Measured properties

| formula | formation enthalpy [kcal/mol], measured |
|---|---|
| LiOH | -111 |
| NiFe2O4 (trevorite) | -258.1 |
| Co(NH3)5NO2(NO3)2 (298 K) | -260.2 |
| CuF2 (298 K) | -126.9 |
| PdO (standard value) | -26.8 |
| Hg(N3)2 (298 K) | 133 |
| RhI3 (298 K) | -40 |
| FeCO3 (siderite, 298 K) | -178.7 |
| NpOCl2 (298 K) | -245.8 |
| POBr3 (298 K) | -114.6 |
| Mn(OH)2 (298 K) | -166.2 |
| KNO3 (niter, 298 K) | -117.76 |
| BeCl2 (α (orthorhombic), 298.15 K) | -117.3 |
| PuAl4 (298 K) | -34.4 |
| Sr3N2 (298 K) | -93.5 |
| CaTiSiO5 (sphene, 298 K) | -621.95 |
| S (monoclinic, relative to orthorhombic sulphur, 298 K) | 0.08 |
| Tl2O3 (298 K) | -97.5 |
| U3O8 (298 K) | -845 |
| NH2OH(H2SO4) (298 K) | -245.1 |
| SmH2 (from dissociation pressures) | -48.2 |
| Mg(ClO4)2(H2O)4 (298 K) | -439.1 |
| SnBr4 (298 K) | -97.1 |
| HgNa (298 K) | -11.3 |